Measured properties

By experiment, one obtains for Al2O3 (alpha, ceramic fiber, tensile modulus, 298 K) a Young's modulus of 380 GPa.

By experiment, one obtains for Al2O3 (ceramic, 99.5% alumina, specific gravity 3.89) a Young's modulus of 372 GPa.

By experiment, one obtains for Mg (dynamic, 99.98% purity, 293 K) a Young's modulus of 44 GPa.

Measurements on WS2 (monolayer, in the basal plane) yield a Young's modulus of 272 GPa.

Measurements on Ag (Fm-3m, fcc) yield a Young's modulus of 83 GPa.

Measurements on Co (298 K) yield a Young's modulus of 207 GPa.

By experiment, one obtains for Fe a Young's modulus of 211.9 GPa.

Measurements on Ni (polycrystal, untextured, approximate) yield a Young's modulus of 207 GPa.

Measurements on NaCl (probably across crystal planes) yield a Young's modulus of 44 GPa.

By experiment, one obtains for CsI (Pm-3m) a Young's modulus of 18 GPa.

By experiment, one obtains for Ag (Fm-3m, fcc) a Young's modulus of 73.55 GPa.

Measurements on Pd (fcc) yield a Young's modulus of 117 GPa.

By experiment, one obtains for W (from single-crystal elastic compliances, along [111], 298 K) a Young's modulus of 385 GPa.

By experiment, one obtains for Cd a Young's modulus of 61.8 GPa.

By experiment, one obtains for TiN (298 K) a Young's modulus of 430 GPa.

Measurements on HfC (2323 K) yield a Young's modulus of 324 GPa.

Measurements on Ti (α) yield a Young's modulus of 120.2 GPa.

Measurements on Cr (293 K) yield a Young's modulus of 280 GPa.

By experiment, one obtains for SiC (whisker, along its axis) a Young's modulus of 480 GPa.

Measurements on Cu (polycrystal, cast, 298 K) yield a Young's modulus of 82 GPa.

Measurements on Mo2C (hexagonal densely packed) yield a Young's modulus of 544 GPa.

By experiment, one obtains for Si (along [110]) a Young's modulus of 169 GPa.

By experiment, one obtains for SiC (ceramic, 298 K) a Young's modulus of 450 GPa.

Measurements on ZnSe yield a Young's modulus of 69.6 GPa.